Experimental results

By experiment, one obtains for Eu (bcc, 297 K) a density of 5244 kg/m³.
Measurements on Cu (soft, pure, 298 K) yield a density of 8920 kg/m³.